Laboratory data

Experiment gives YBa2Cu3O7 (approximate value, untwinned, slightly oxygen deficient) a superconducting temperature of 90 K.

Experiments find that CaHg (Pm-3m, B2 (CsCl type)) has a superconducting temperature of 1.6 K.

Experiment gives Nb3Al (Pm-3n, A-15) a superconducting temperature of 18.9 K.

Experiments find that Y2Ba4Cu7O15 (Cmmm, maximum value) has a superconducting temperature of 93 K.

Experiments find that Hg0.8V0.2Ba2Ca2Cu3O8.3 (1223, after annealing, midpoint, nominal composition before annealing) has a superconducting temperature of 122 K.

Experiment gives Bi2Sr2CaCu2O8 a superconducting temperature of 91 K.

Experiments find that AsNi0.25Pd0.75 (C2) has a superconducting temperature of 1.34 K.

Experiments find that Bi2Sr2Ca2Cu3O10 (optimal Tc, nominal oxygen content) has a superconducting temperature of 110 K.

Experiment gives Ti45Nb5V50 (polycrystal, homogenized 1400 C and quenched) a superconducting temperature of 7.4 K.

Experiments find that Tl2Ba2Ca2Cu3O10 (film, 2223, dual dc magnetron sputtered on ZrO2) has a superconducting temperature of 117 K.

Experiments find that GdBa2Cu3O7 (film, zero-resistance value, epitaxial on YSZ-buffered sapphire) has a superconducting temperature of 92.5 K.

Experiments find that Nb0.993O0.007 (oxygen dissolved in Nb wire) has a superconducting temperature of 8.78 K.